Laboratory data

compound	refractive index (experimental)
ZnK2(SO4)2(H2O)6 (at 589 nm, least principal value, 298 K)	1.4775
NaCl (at 1500 nm, 293 K)	1.5284